Reported measurements

compound, source, unit cell
"Na3Hg (β, rhombohedral, modified Li3Bi)", measured, "a = 5.4 Å, c = 13.42 Å"
Cl2 (A18), measured, "a = 6.3 Å, b = 4.51 Å, c = 8.23 Å"
"Sr2GaSbO6 (I4/m, double perovskite)", measured, "a = 5.55 Å, c = 7.91 Å"
TlMo2P3O13 (β), measured, "a = 9.75 Å, b = 19.06 Å, c = 6.39 Å"
W2N (face-centered cubic), measured, a = 4.12 Å
"CaMn0.9Nb0.1O2.983 (powder, orthorhombic perovskite)", measured, "a = 5.33 Å, b = 7.51 Å, c = 5.31 Å"
"Tl3PO4 (P63, hexagonal)", measured, "a = 8.36 Å, c = 5.11 Å"
"VI3 (BiI3 type, 298 K)", measured, "a = 6.92 Å, c = 19.91 Å"
Fe3(AsO4)2(H2O)8 (symplesite (triclinic)), measured, "a = 7.86 Å, b = 9.35 Å, c = 4.75 Å"
"RuSb2 (loellingite, 298 K)", measured, a = 5.93 Å
"NaAl3(PO4)2(OH)4 (brazilianite, monoclinic)", measured, b = 10.14 Å
"MnBi (P63/mmc, film, NiAs-type LTP)", measured, "a = 4.29 Å, c = 6.12 Å"
"Th (Im-3m, β, bcc, α-Fe type, high-temperature phase, above 1400 C)", measured, a = 4.11 Å
"Ce4CoS7 (P63, hexagonal)", measured, "a = 10.19 Å, c = 5.64 Å"
Al2(PO4)(VO4)(H2O)6 (metaschoderite), measured, "a = 11.4 Å, b = 14.9 Å, c = 9.2 Å"
"Cu0.759Ge0.241 (ε, hexagonal close-packed, 873 to 953 K)", measured, a = 4.2 Å
"Mg2SiO4 (Fd-3m, ringwoodite (γ), hydrous, 0.74 wt% H2O)", measured, a = 8.07 Å
Pb2Bi2S5 (cosalite), measured, "a = 19.09 Å, b = 23.87 Å, c = 4.05 Å"
Na2Se (cF12), measured, a = 6.81 Å
"AlSc2 (P63/mmc, powder, Ni2In type)", measured, "a = 4.89 Å, c = 6.17 Å"
"MnP4 (triclinic 2-layer (2L), 298 K)", measured, a = 5.86 Å
YbTiO3 (orthorhombic), measured, "a = 5.29 Å, b = 5.63 Å, c = 7.6 Å"
"Mn1.89Ti1.11O4 (Fd-3m, spinel)", measured, a = 8.68 Å
Ca11AlSb9 (orthorhombic), measured, "a = 11.83 Å, b = 12.51 Å, c = 16.67 Å"
Mo6Cl12(H2O)8 (tetragonal), measured, "a = 9.06 Å, c = 28.04 Å"
"La0.8Ca0.2Cr0.87Co0.1Fe0.03O3 (powder, orthorhombic perovskite)", measured, "a = 5.52 Å, b = 7.77 Å, c = 5.48 Å"
"SrHI (P4/nmm, PbFCl type)", measured, "a = 4.37 Å, c = 8.45 Å"
"VH0.43 (β, body-centred tetragonal)", measured, "a = 2.96 Å, c = 3.28 Å"
"(PbS)1.14(TaS2)2 (powder, misfit layer, monoclinic, common to both sublattices, 298 K)", measured, "a = 5.75 Å, c = 18.02 Å"
"SnSe (GeSe type, 298 K)", measured, "a = 4.46 Å, b = 4.19 Å, c = 11.57 Å"
"Ni57.2P1.3Sn41.6 (P63/mmc, InNi2 type, Ni3Sn2 HT, composition from EDX/WDS, annealed at 700 °C, in multiphase sample)", measured, "a = 4.07 Å, c = 5.16 Å"
"Ni9PbSbS8 (hrabákite, tetragonal)", measured, "a = 7.31 Å, c = 5.4 Å"